Experimental results

[measured] AuBe5 (F-43m, AuBe5 type, for Be-Be): bond length = 2.4 Å